Reported measurements

In the laboratory, Ge (high purity, lattice-scattering limited, 300 K) shows an electron mobility of 3900 cm²/(V s).
In the laboratory, InAs (F-43m, zincblende, typical moderately doped material, 300 K) shows an electron mobility of 33000 cm²/(V s).
In the laboratory, Ag (bulk metal, Hall, 298 K) shows an electron mobility of 56.3 cm²/(V s).
According to lab measurements, SnO2 (P42/mnm, cassiterite, lattice mobility) has an electron mobility of 255 cm²/(V s).
In the laboratory, ZnO (300 K) shows an electron mobility of 160 cm²/(V s).
In the laboratory, InP (film, undoped MOVPE epilayer, net donors 6-8e13 cm-3, 300 K) shows an electron mobility of 5400 cm²/(V s).
In the laboratory, Si (3.4e+16 carriers per cm³, n-type, P-doped, Hall, 298 K) shows an electron mobility of 922 cm²/(V s).
In the laboratory, GaAs (low field, 450 K) shows an electron mobility of 5000 cm²/(V s).
In the laboratory, Te (hexagonal, 300 K) shows an electron mobility of 1700 cm²/(V s).
According to lab measurements, SnO2 (film, 5.8e+19 carriers per cm³, undoped, hydrolysis-deposited, 820 A thick, Hall, 298 K) has an electron mobility of 17 cm²/(V s).
In the laboratory, Al (300 K) shows an electron mobility of 14 cm²/(V s).
According to lab measurements, PbSe (largest measured, nearly pure, 300 K) has an electron mobility of 1000 cm²/(V s).
According to lab measurements, InSb (undoped bulk, 298 K) has an electron mobility of 77000 cm²/(V s).
In the laboratory, In0.5Ga0.5Sb (undoped p-type sample, indirect: hole mobility times mobility ratio from Hall coefficient maximum, Hall, 298 K) shows an electron mobility of 10000 cm²/(V s).
In the laboratory, In2O3 (film, 1.9e+19 carriers per cm³, Sn-doped, 10 wt% SnO2 target, deposited at room temperature) shows an electron mobility of 33.7 cm²/(V s).
According to lab measurements, GaAs (300 K) has an electron mobility of 8600 cm²/(V s).